Measured properties

## Ta6S (monoclinic)
Experimental results
unit cell: a = 14.158 Å, b = 5.284 Å, c = 14.789 Å